Laboratory data

Q: What unit cell has been measured for V0.9Re0.1O2 (P42/mnm, powder, rutile, 295 K)?
A: a = 4.578 Å, c = 2.847 Å.

Task: give the experimental result for Al2OSiO4 (andalusite).
Answer: unit cell a = 7.796 Å, b = 7.898 Å, c = 5.558 Å

Q: What unit cell has been measured for CdCO3 (R-3c, G0_2 (calcite type))?
A: a = 4.93 Å, c = 16.27 Å.

Task: give the experimental result for Fe (Fm-3m, γ, A1 (fcc), high-temperature phase, 912-1394 C).
Answer: unit cell a = 3.654 Å

Q: What unit cell has been measured for Mg2SiO4 (orthorhombic)?
A: a = 4.765 Å, b = 10.231 Å, c = 5.997 Å.

Q: What unit cell has been measured for CoAl2(SO4)4(H2O)22 (wupatkiite)?
A: a = 6.189 Å, b = 24.234 Å, c = 21.204 Å.

Q: What unit cell has been measured for MnS (Fm-3m, NaCl type)?
A: a = 5.18 Å.

Task: give the experimental result for Co2NbGa (Fm-3m, L2_1).
Answer: unit cell a = 5.95 Å

Task: give the experimental result for Se (293 K).
Answer: unit cell a = 4.346 Å, c = 4.954 Å

Q: What unit cell has been measured for Am0.33TaO3 (La0.33NbO3 type)?
A: a = 3.889 Å, c = 7.82 Å.

Q: What unit cell has been measured for Ti0.969Mo0.031 (α″ martensite (orthorhombic))?
A: c = 4.662 Å.

Task: give the experimental result for Pb9Sb8S21 (semseyite).
Answer: unit cell a = 13.603 Å, b = 11.935 Å, c = 24.452 Å